Measured properties

Q: What thermal conductivity has been measured for Al2O3 (ceramic, cutting-tool ceramic)?
A: 23 W/(m K).

Task: give the experimental result for Se (in the basal plane, 273.2 K).
Answer: thermal conductivity 1.4 W/(m K)

Task: give the experimental result for Ti (673 K).
Answer: thermal conductivity 19.51 W/(m K)

Task: give the experimental result for U (approximate, 298 K).
Answer: thermal conductivity 27.2 W/(m K)